| formula | band gap [eV], lab-measured |
|---|---|
| GaP (indirect, X valley, 300 K) | 2.26 |
| TiO2 (approximate, stoichiometric) | 3.2 |
| Rh2S3 (Pbcn, orthorhombic, thermal gap) | 0.8 |
| Zn3P2 (tetragonal, direct, approximate) | 1.6 |
| ZnS (film, polycrystalline sputtered film) | 3.7 |
| Cs3Sb2I9 (layered perovskite) | 2.05 |
| InSb (direct (Γ), extrapolated to 0 K, 0 K) | 0.23 |
| CrSi2 (hexagonal C40, indirect) | 0.35 |